formula, source, heat capacity [J/(mol K)]
PbCO3 (298 K), lab-measured, 87.4
Mo (298 K), lab-measured, 24.06